## BN (ceramic, hot-pressed, parallel orientation, 298 to 623 K)
Lab-measured results
linear thermal expansion coefficient: 0.59 10⁻⁶/K

## Al2O3 (ceramic, 99.5% alumina, sintered, not fully dense, 298 to 773 K)
Lab-measured results
linear thermal expansion coefficient: 7.3 10⁻⁶/K

## GeO2 (P42/mnm, rutile, along c, 298 K)
Lab-measured results
linear thermal expansion coefficient: 1.7 10⁻⁶/K

## Co (α, 673 K)
Lab-measured results
linear thermal expansion coefficient: 15.7 10⁻⁶/K